Measured properties

- CrO2 (P42/mnm, rutile, in a field of 10 kOe, 298 K): saturation magnetisation (experimental) 0.607 T
- Fe4N (film, 5 nm thick polycrystalline film on Si(100), in-plane field, 300 K): saturation magnetisation (experimental) 1.04 T
- Y2Fe17 (298 K): saturation magnetisation (experimental) 0.6 T
- Fe80B20 (amorphous, 298 K): saturation magnetisation (experimental) 1.58 T
- Fe0.613Co0.387 (40 wt% Co, approximate value): saturation magnetisation (experimental) 2.4 T
- Fe0.942Si0.058 (grain-oriented sheet): saturation magnetisation (experimental) 2.03 T
- TmFeO3 (weak ferromagnetism of canted antiferromagnet, along easy axis, along c, 298 K): saturation magnetisation (experimental) 0.014 T
- Fe (0 K): saturation magnetisation (experimental) 2.18 T